Measured properties

## Hf0.2Zr0.2Ta0.2Nb0.2Ti0.2C (ceramic, load 9.8 N)
Measured results
microindentation hardness: 15 GPa

## Ti5Si3 (load 1.0 N, 293 K)
Measured results
microindentation hardness: 9.86 GPa

## TaB2
Measured results
microindentation hardness: 17 GPa

## InP (F-43m, sphalerite)
Measured results
microindentation hardness: 4.1 GPa

## InSb
Measured results
microindentation hardness: 2.2 GPa

## Mo3Si (Pm-3n, A15)
Measured results
microindentation hardness: 15 GPa

## Si3B3N7C5 (amorphous, polymer-derived, bulk density 1.93 g/cm3)
Measured results
microindentation hardness: 8.5 GPa

## SiO2 (amorphous, silica glass)
Measured results
microindentation hardness: 7.848 GPa

## CdGeP2 (chalcopyrite)
Measured results
microindentation hardness: 5.65 GPa

## ThB6 (load 0.2 N, 298 K)
Measured results
microindentation hardness: 17.1 GPa

## TaB2 (hexagonal)
Measured results
microindentation hardness: 22 GPa

## NiSi (load 0.2 N, 773 K)
Measured results
microindentation hardness: 2.56 GPa

## Mo2C (ceramic)
Measured results
microindentation hardness: 15 GPa

## WC
Measured results
microindentation hardness: 23 GPa

## ZnSnAs2 (chalcopyrite)
Measured results
microindentation hardness: 4.55 GPa

## Nb3Si
Measured results
microindentation hardness: 5.5 GPa

## CrN
Measured results
microindentation hardness: 19.78 GPa

## Al15Mn3Si2 (Pm-3, cubic α(MnSi))
Measured results
microindentation hardness: 8.8 GPa

## Y3Al5O12 (ceramic, 1.1% Nd-doped, transparent ceramic)
Measured results
microindentation hardness: 15.5 GPa

## WSi2
Measured results
microindentation hardness: 11 GPa

## WSi2 (film, tetragonal, 50 g load, diffusion coating)
Measured results
microindentation hardness: 18.65 GPa

## FeSi2 (β, 0.5 N load)
Measured results
microindentation hardness: 12.6 GPa

## Fe (polycrystal, hot isostatically pressed nanopowder, grain size 1 um)
Measured results
microindentation hardness: 2.3 GPa

## ZrC
Measured results
microindentation hardness: 28.36 GPa